Experimental results

formula & method & density [g/cm³] \\
\hline
Na2Al2Si3O10(H2O)2 (Fdd2, natrolite) & experiment & 2.24 \\
RbBr (220 K) & experiment & 3.378 \\
PtS2 (powder, hexagonal) & experiment & 7.66 \\
Ca4Mg(AsB6O11(OH)6)2(H2O)14 (P21/c, teruggite, calculated from cell) & experiment & 2.19 \\
Sr10(SiO4)3(SO4)3F2 (hexagonal, calculated from X-ray cell) & experiment & 4.023 \\
S (initial density of shock-compression sample) & experiment & 2.1 \\
Hg (solid, 85 K) & experiment & 14.383 \\
Se (trigonal) & experiment & 4.807 \\
KCa4B22O32(OH)10Cl(H2O)4 (P1, volkovskite, from cell) & experiment & 2.28 \\
EuCl3 & experiment & 4.41 \\
TaC (Fm-3m, NaCl type, theoretical density) & experiment & 14.44 \\
Li0.503Al0.497 (Fd-3m, B32 (NaTl type)) & experiment & 1.708 \\
Na2Mg(CO3)2 (R-3, eitelite, X-ray density) & experiment & 2.74 \\
Rb & experiment & 1.594 \\
Ru (theoretical full density) & experiment & 12.37 \\
Gd2SiO5 (Ce-doped scintillator) & experiment & 6.71 \\
Tb2.33Pb0.505Se4 (cubic, calculated from X-ray cell) & experiment & 7.7872 \\
NH4Ga(SO4)2(H2O)12 (cubic alum) & experiment & 1.784 \\
LiH (Fm-3m, NaCl type, 298 K) & experiment & 0.775 \\
SrB6 (cubic) & experiment & 3.44 \\
CeN (Fm-3m, B1) & experiment & 8.08 \\
Ge2Sb2Te5 (metastable cubic, X-ray density, 20% vacancy) & experiment & 6.28 \\
Ca7Mg(SiO4)4 (Pnn2, bredigite, calculated from cell and ideal formula) & experiment & 3.32 \\
PbCu(SO4)(OH)2 (linarite, monoclinic, given as specific gravity) & experiment & 5.35 \\
CoSbS (parastibite, orthorhombic) & experiment & 6.9 \\
Te (hexagonal A8) & experiment & 6.24 \\
SiO2 (amorphous, fused silica, transparent, bubble-free) & experiment & 2.2 \\
CuS (covellite) & experiment & 4.61 \\
Fe4(AsO4)3(SO4)(OH)(H2O)15 (zykaite) & experiment & 2.51 \\
Pb2NbO2(SeO3)2Cl (monoclinic, calculated from X-ray cell) & experiment & 5.992 \\
Rb (4 K) & experiment & 1.625 \\
Y2Fe14B (tetragonal) & experiment & 7.07 \\